Experimental results

compound & method & magnetic order \\
\hline
La0.67Ba0.22Sr0.11Mn0.9Fe0.1O3 (5 K) & experiment & ferromagnetic \\
CeTe (Fm-3m, rocksalt) & experiment & antiferromagnetic \\
ErNiAl (P-62m, polycrystal, ZrNiAl type) & experiment & antiferromagnetic \\
LaMnO3 (antiferromagnetically coupled ferromagnetic layers) & experiment & antiferromagnetic \\
(NH4)2FeCl5(H2O) (Pnma) & experiment & antiferromagnetic \\
BaFe1.915Ni0.085As2 (long-range commensurate, coexists with superconductivity) & experiment & antiferromagnetic \\
ErBa2Cu4O8 (powder, 3-D Er ordering) & experiment & antiferromagnetic \\
YMn2Si2 (Mn sublattice) & experiment & antiferromagnetic \\
Sr2CoMoO6 (perovskite) & experiment & antiferromagnetic \\
MnAu (atomically ordered) & experiment & antiferromagnetic \\
Mn2.85Ga1.15 (P63/mmc, DO19, triangular spin structure) & experiment & antiferromagnetic \\
ErPO4 (spins along a-axis) & experiment & antiferromagnetic \\